Values from experiment

By experiment, one obtains for Th (Fm-3m, fcc, approximate) a resistivity of 13 μΩ cm. By experiment, one obtains for Ag0.597Pd0.403 (60 wt% Ag, 100 K) a resistivity of 19.4 μΩ cm.